| composition | melting point [°C], measured |
|---|---|
| Ag2Sr3 (congruent) | 665 |